According to lab measurements, PbTeO3 (monoclinic, sample at 52 mol% PbO) has a monoclinic angle β of 113 °.